According to lab measurements, Er has a resistivity of 85 μΩ cm.
In the laboratory, Ni (Fm-3m, fcc) shows a resistivity of 7.5 μΩ cm.
In the laboratory, Sb shows a resistivity of 41 μΩ cm.
In the laboratory, Au (273 K) shows a resistivity of 2.04 μΩ cm.
In the laboratory, Cu0.1402Ni0.8598 (273 K) shows a resistivity of 22 μΩ cm.
In the laboratory, Cd (residual resistivity subtracted, 100 K) shows a resistivity of 2.3 μΩ cm.
According to lab measurements, Al (conductor material, average value) has a resistivity of 2.85 μΩ cm.
In the laboratory, Cu0.626Pd0.374 (polycrystal, 400 K) shows a resistivity of 28.64 μΩ cm.